Measured properties

LaSi2H0.03 (ThSi2 type) by measurement -> superconducting temperature 3 K
Nb0.1Ti0.9 (bcc, homogeneous solid solution, before decomposition on slow cooling) by measurement -> superconducting temperature 4.5 K
Nb (polycrystal, cold-deformed foil, at least 50 um thick) by measurement -> superconducting temperature 9.3 K
CdMo6.6S8 (R-3, Chevrel) by measurement -> superconducting temperature 3.5 K
Hg0.8Mo0.2Ba2CuO4.4 by measurement -> superconducting temperature 66 K
BaFe2(As0.7P0.3)2 by measurement -> superconducting temperature 31 K
Nb3Al (fused, annealed 1 h at 900 C) by measurement -> superconducting temperature 18.3 K
Nb0.53Ti0.18Zr0.29 (after anneal) by measurement -> superconducting temperature 9 K
CaLaBa(Cu0.99Fe0.01)3O7 (P4/mmm, polycrystal, tetragonal, onset, aged 12 years at room temperature) by measurement -> superconducting temperature 60 K
YBa2Cu3O6.5 by measurement -> superconducting temperature 54 K
UBe13 (highest among samples, range 0.88-0.97 K) by measurement -> superconducting temperature 0.97 K
Nb3Sn (film, approximate value for thin-film sample) by measurement -> superconducting temperature 16 K
NdFeAsO0.89F0.11 (1111-type) by measurement -> superconducting temperature 48 K
Na0.35CoO2(H2O)1.3 (approximate) by measurement -> superconducting temperature 5 K
HgBa2CuO4 (oxygen excess, O4+z) by measurement -> superconducting temperature 94 K
La0.1Ce0.3Pr0.3Nd0.2Sm0.1OBiS2 (LaOBiS2 type) by measurement -> superconducting temperature 4.3 K
LiFeAs (zero resistance) by measurement -> superconducting temperature 18 K
Bi2Sr2CaCu2O8 (BSCCO-2212) by measurement -> superconducting temperature 95 K
C0.987Ta by measurement -> superconducting temperature 9.7 K
YBa2Cu3O6.7 (orthorhombic, approximate, gettered anneal, uniform oxygen deficiency) by measurement -> superconducting temperature 60 K
YBa2Cu3O6.58 (ortho-II, transition width 8 K) by measurement -> superconducting temperature 54 K
Th0.9989U0.0011 by measurement -> superconducting temperature 0.55 K
In (bulk, at one atmosphere) by measurement -> superconducting temperature 3.4 K